SrSO4 (celestine, 291 to 324 K) by measurement -> heat capacity 104 J/(mol K)
As2O3 (arsenolite, 298.15 K) by measurement -> heat capacity 96.88 J/(mol K)
NbCl5 (298 K) by measurement -> heat capacity 155.7 J/(mol K)
Ti (293 K) by measurement -> heat capacity 25.5 J/(mol K)
SiO2 (tridymite, 298 K) by measurement -> heat capacity 44.4 J/(mol K)
Ti (hexagonal, 273 to 373 K) by measurement -> heat capacity 26 J/(mol K)
Th (273 to 373 K) by measurement -> heat capacity 26.77 J/(mol K)
In (face-centered tetragonal) by measurement -> heat capacity 26.4 J/(mol K)
SiO2 (amorphous, fused quartz, 293 K) by measurement -> heat capacity 41.1 J/(mol K)
SiO2 (amorphous, 298 K) by measurement -> heat capacity 42.2 J/(mol K)
ZnCO3 (298.15 K) by measurement -> heat capacity 80.5 J/(mol K)
XeF6 (solid, 298.15 K) by measurement -> heat capacity 171.6 J/(mol K)
Na2Ti2O5 (orthorhombic, 298.15 K) by measurement -> heat capacity 174.4 J/(mol K)
Bi (R-3m, A7, 298 K) by measurement -> heat capacity 25.57 J/(mol K)
Fe (273 K) by measurement -> heat capacity 23.4 J/(mol K)
Si (300 K) by measurement -> heat capacity 19.46 J/(mol K)
CuSO4(H2O)5 (298 K) by measurement -> heat capacity 280.33 J/(mol K)
Te (258 to 373 K) by measurement -> heat capacity 25.8 J/(mol K)
SiC by measurement -> heat capacity 25.2 J/(mol K)
AlN (ceramic, 300 K) by measurement -> heat capacity 30.2 J/(mol K)
Na (293 to 373 K) by measurement -> heat capacity 26.78 J/(mol K)
Na2B4O7 (amorphous, vitreous, annealed, 300 K) by measurement -> heat capacity 186.5 J/(mol K)
Ca (mean over 0-100 C, 273 to 373 K) by measurement -> heat capacity 24.8 J/(mol K)
CaCl2 (298.15 K) by measurement -> heat capacity 72.858 J/(mol K)
U (III, 298 K) by measurement -> heat capacity 27.5 J/(mol K)
AgI (β, hexagonal) by measurement -> heat capacity 56.8 J/(mol K)
TiO2 (tetragonal, 311 K) by measurement -> heat capacity 56.7 J/(mol K)
Mg(OH)2 (P-3m1, brucite, 298 K) by measurement -> heat capacity 77.03 J/(mol K)
SbCl3 (298 K) by measurement -> heat capacity 104.87 J/(mol K)
MgCr2O4 (298 K) by measurement -> heat capacity 127 J/(mol K)
Na2O (298 K) by measurement -> heat capacity 70.2 J/(mol K)
CaSiO3 (wollastonite, 298 K) by measurement -> heat capacity 86.19 J/(mol K)